Experimental results

- Zn (600 K): resistivity (experimental) 14 μΩ cm
- WSi2 (film, typical value for thermally formed silicide): resistivity (experimental) 100 μΩ cm
- VB (approximate): resistivity (experimental) 35 μΩ cm
- Pb (99.9% chemical lead, 293 K): resistivity (experimental) 21 μΩ cm
- Er: resistivity (experimental) 85 μΩ cm
- V (residual resistivity subtracted, 295 K): resistivity (experimental) 20 μΩ cm
- Ti (polycrystal, 573.2 K): resistivity (experimental) 90 μΩ cm
- Ta (near room temperature, 298 K): resistivity (experimental) 14 μΩ cm
- Ce (polycrystal, 1053.2 K): resistivity (experimental) 123 μΩ cm
- Cr5Si3 (film, 293 K): resistivity (experimental) 80 μΩ cm
- Cu (fcc, oxygen-free copper, 293 K): resistivity (experimental) 1.7 μΩ cm
- Ta (Im-3m, bcc, 2200 K): resistivity (experimental) 85 μΩ cm